Laboratory data

Q: What unit cell has been measured for PbBr1.2I0.8 (PbCl2 type)?
A: a = 10.45 Å, b = 8.64 Å, c = 4.43 Å.

Q: What unit cell has been measured for InAlCdO4 (R-3m, (1,1)-type)?
A: c = 27.6 Å.

Q: What unit cell has been measured for Cr23C6 (cubic)?
A: a = 10.64 Å.

Task: give the experimental result for FeMo (σ, tP30).
Answer: unit cell a = 9.19 Å

Task: give the experimental result for Tl2SiSe3 (triclinic).
Answer: unit cell a = 6.88 Å, b = 6.87 Å, c = 8.73 Å

Task: give the experimental result for ErNi7.9B2.
Answer: unit cell a = 16.62 Å, b = 9.52 Å, c = 10.68 Å

Q: What unit cell has been measured for CaSnSiO5 (malayaite, synthetic)?
A: a = 7.17 Å, b = 8.88 Å, c = 6.69 Å.

Task: give the experimental result for HoB4 (tetragonal).
Answer: unit cell a = 7.09 Å, c = 4.01 Å

Q: What unit cell has been measured for SmAl12O18N (hexagonal)?
A: a = 5.56 Å.

Task: give the experimental result for CuInS0.5Se1.5 (F-43m, film, sphalerite, cubic sphalerite subcell, spray pyrolysis).
Answer: unit cell a = 5.7 Å

Task: give the experimental result for UO2SeO4(H2O)4.
Answer: unit cell a = 14.65 Å, b = 10.8 Å, c = 12.66 Å

Task: give the experimental result for Ni(OH)2 (P-3m1, powder, CdI2 type).
Answer: unit cell a = 3.12 Å